Laboratory data

Pt (Fm-3m, from (111) surface lattice constant, for Pt-Pt) by measurement -> bond length 2.77 Å
KNbO3 (perovskite, for Nb-O) by measurement -> bond length 2.01 Å
LiNi0.45Co0.15Mn0.4O2 (R-3m, 3a site, average over mixed cations, for Co-O) by measurement -> bond length 1.9818 Å
Mo (Im-3m, bcc, for Mo-Mo) by measurement -> bond length 2.73 Å
KCrO3Cl (P21/c, powder, for Cr-Cl) by measurement -> bond length 2.16 Å
Zn3(BO3)2 (C2/c, monoclinic, Zn(2)-O(3), for Zn-O) by measurement -> bond length 1.91 Å
Sc2O3 (Ia-3, Mn2O3 type, mean distance, six-coordinate metal, for Sc-O) by measurement -> bond length 2.12 Å
VSe2O6 (short axial bond, for V-O) by measurement -> bond length 1.61 Å
BrF2SbF6 (within BrF2 cation, for Br-F) by measurement -> bond length 1.69 Å
Cu16Mg6Si7 (Fm-3m, Th6Mn23 type, for Mg-Cu) by measurement -> bond length 2.78 Å
Cs2UCl6 (mean, 12-coordinated Cs, for Cs-Cl) by measurement -> bond length 3.7 Å
(IBr2)(Sb2F11) (average within the cation, for I-Br) by measurement -> bond length 2.423 Å
ZrAl2 (P63/mmc, C14, MgZn2 type Laves phase, for Zr-Zr) by measurement -> bond length 3.24 Å
BaGe2P2 (P42mc, for Ge-P) by measurement -> bond length 2.32 Å
MoOBr3 (P42/mnm, tetragonal, shortest Mo-Br, for Mo-Br) by measurement -> bond length 2.41 Å
Cs2S6 (S(2)-S(3) bond in S6 chain, for S-S) by measurement -> bond length 2.1 Å
Bi1.8Ce0.2Mo3O12 (powder, ordered defect scheelite, Mo(1)-O(2) bond, for Mo-O) by measurement -> bond length 1.92 Å
GeSb2Te4 (Fm-3m, rock salt, for Ge-Te) by measurement -> bond length 2.88 Å
Gd2Cl3N (α, average distance, for Gd-Cl) by measurement -> bond length 2.88 Å
ZnS (F-43m, zinc blende, for Zn-S) by measurement -> bond length 2.36 Å
K3V5O14 (P31m, apical bond of VO5 square pyramid, for V-O) by measurement -> bond length 1.6 Å
Bi12GeO20 (mean over 5 nearest O, for Bi-O) by measurement -> bond length 2.36 Å
BaS (Fm-3m, NaCl type, for Ba-S) by measurement -> bond length 3.19 Å
CuPbAsS3 (seligmannite, third of 4 bonds, for Cu-S) by measurement -> bond length 2.34 Å